Q: What work function has been measured for ScB2 (Richardson constant 4.6 A/cm2K2)?
A: 2.9 eV.

Q: What work function has been measured for CuGaSe2 (I-42d, chalcopyrite)?
A: 5.3 eV.

Q: What work function has been measured for Nb (polycrystal, from positive/negative ion current ratio, 1944 K)?
A: 3.97 eV.

Q: What work function has been measured for Cu (Fm-3m, (111) face, fcc)?
A: 4.98 eV.

Q: What work function has been measured for Ni (film, polycrystalline film evaporated in UHV)?
A: 5.15 eV.

Task: give the experimental result for Ag (approximate).
Answer: work function 4.3 eV

Task: give the experimental result for LaB6 ((100) face).
Answer: work function 2.6 eV

Task: give the experimental result for Cu2O (film, polycrystalline thin film).
Answer: work function 4.9 eV